formula & method & core-level binding energy [eV] \\
\hline
Al (film, Al 2p, component in inner passive film, for Al) & experiment & 72.41 \\
Ti (3s, for Ti) & experiment & 58.7 \\
Cs11O3Rb7 (5p1/2, Cs in Cs11O3 cluster, for Cs) & experiment & 13.1 \\
NiO (2p3/2 main peak, for Ni) & experiment & 854 \\
PuO2 (4f7/2, for Pu) & experiment & 426.1 \\
Bi (5d5/2, for Bi) & experiment & 24.3 \\
MgO (O 1s, for O) & experiment & 529.5 \\
CuO (film, 2p3/2, formed on photocorroded Cu2O film, for Cu) & experiment & 934.4 \\
(Ta2O5)0.85(TiO2)0.15 (film, 2p1/2, for Ti) & experiment & 464.3 \\
InAs (3d, for As) & experiment & 41.3 \\
NaPO3 (2p1/2, for P) & experiment & 135 \\
Rh (4s, for Rh) & experiment & 81.4 \\
Au (4f7/2, calibration reference, metal foil, for Au) & experiment & 84 \\
Fe (3p, for Fe) & experiment & 52.8 \\
Si (2p centroid, relative to valence band maximum, n-type, for Si) & experiment & 98.9 \\
RbF (3d5/2, for Rb) & experiment & 110.8 \\
Eu2O3 (3d3/2, relative to vacuum level, for Eu) & experiment & 1171 \\
Sc (3p3/2, relative to Fermi level, for Sc) & experiment & 28.3 \\
NaNO2 (N 1s, for N) & experiment & 403.6 \\
SnO (Sn 3d5/2, referenced to Au 4f5/2 at 87.0 eV, for Sn) & experiment & 485.9 \\
Cu2ZnSnS4 (film, 2p3/2, SILAR film, for Zn) & experiment & 1022.1 \\
(ZnGe)0.94Ga0.12N2 (film, 3d, main component, no charge correction, adventitious C 1s at 285.8 eV, for Ge) & experiment & 32.7 \\
K8CeMo12O42 (1s, C 1s = 285 eV, for O) & experiment & 530.6 \\
CaO (film, O 1s, fitted oxide component in thin oxidised Ca layer on SiO2, after 180 C anneal, for O) & experiment & 529.2 \\
Co30Cr20Ni20Mo20Ti10 (film, 2p1/2, C 1s set to 284.6 eV, for Ti) & experiment & 461.67 \\
Ir (4f7/2, for Ir) & experiment & 61 \\
Th (6p1/2, for Th) & experiment & 24.5 \\
Lu (5p, unsplit, for Lu) & experiment & 28 \\
Hg2Cl2 (4f7/2, for Hg) & experiment & 100.25 \\
Ag (3d5/2, sputter cleaned, for Ag) & experiment & 368.2 \\
Gd(IO3)3 (3d5/2, relative to vacuum level, for Gd) & experiment & 1195.3 \\
Mn3B4 (powder, Mn 2p1/2, C 1s reference at 284 eV, for Mn) & experiment & 653.6 \\